Measured properties

Q: What bulk modulus has been measured for ZnSe?
A: 59.5 GPa.

Task: give the experimental result for SnO2 (P42/mnm, rutile).
Answer: bulk modulus 212.3 GPa